Measured properties

In the laboratory, Sb (solid at the melting point, 904 K) shows a density of 6535 kg/m³.
In the laboratory, Ca12Al14O32F2 shows a density of 2732 kg/m³.
According to lab measurements, Cu0.71Zn0.29 (273 K) has a density of 8521 kg/m³.
In the laboratory, Ca12Al14O33 (I-43d) shows a density of 2680 kg/m³.